Measured properties

composition & method & resistivity [μΩ cm] \\
\hline
NbC & experiment & 19 \\
Cu (oxygen-free, as rolled, 293 K) & experiment & 1.71 \\
Ni (588 K) & experiment & 29.2 \\
Ta0.294W0.706 (300 K) & experiment & 13.6 \\